Measured properties

Q: What elastic constant C11 has been measured for ZnSe (298 K)?
A: 81 GPa.

Task: give the experimental result for Ta (adiabatic, 293 K).
Answer: elastic constant C11 267 GPa

Q: What elastic constant C11 has been measured for PbTe (Fm-3m, rock salt, 300 K)?
A: 105.3 GPa.

Q: What elastic constant C11 has been measured for RbI (Fm-3m, NaCl type, 298 K)?
A: 25.73 GPa.

Task: give the experimental result for H2O (ice).
Answer: elastic constant C11 13.33 GPa

Q: What elastic constant C11 has been measured for CdS (hexagonal, class 6mm)?
A: 90.7 GPa.

Task: give the experimental result for Fe3Al (Fm-3m, DO3).
Answer: elastic constant C11 170.99 GPa

Task: give the experimental result for Ni.
Answer: elastic constant C11 247 GPa

Task: give the experimental result for LiTaO3 (trigonal, constant electric field).
Answer: elastic constant C11 233 GPa

Task: give the experimental result for KTaO3.
Answer: elastic constant C11 393.6 GPa

Q: What elastic constant C11 has been measured for NH4Cl (solid, 298 K)?
A: 39 GPa.

Task: give the experimental result for Pb0.9765Tl0.0235 (296 K).
Answer: elastic constant C11 49.58 GPa

Q: What elastic constant C11 has been measured for Ba2NaNb5O15 (orthorhombic mm2, constant electric field)?
A: 239 GPa.

Task: give the experimental result for C (P63/mmc, graphite).
Answer: elastic constant C11 1060 GPa

Task: give the experimental result for ZnS (300 K).
Answer: elastic constant C11 106.7 GPa

Q: What elastic constant C11 has been measured for CuZn (beta-brass, 298 K)?
A: 127.9 GPa.

Q: What elastic constant C11 has been measured for Y3Al5O12 (cubic (YAG))?
A: 333 GPa.

Task: give the experimental result for (ZrO2)0.8792(Y2O3)0.1208 (cubic, 973 K).
Answer: elastic constant C11 364.8 GPa

Task: give the experimental result for Pd.
Answer: elastic constant C11 224.5 GPa

Task: give the experimental result for NaCl.
Answer: elastic constant C11 49.36 GPa

Task: give the experimental result for LiIO3 (α, 293 K).
Answer: elastic constant C11 83 GPa

Task: give the experimental result for Er (P63/mmc, hcp, adiabatic, 298 K).
Answer: elastic constant C11 86.3 GPa

Task: give the experimental result for Fe (Im-3m, bcc, 298 K).
Answer: elastic constant C11 226 GPa

Task: give the experimental result for AlAs (300 K).
Answer: elastic constant C11 119.3 GPa